Laboratory data

## SbSI (approximate value at 1 bar)
Experimental results
ferroelectric Curie temperature: 290 K

## RbH2AsO4
Experimental results
ferroelectric Curie temperature: 110 K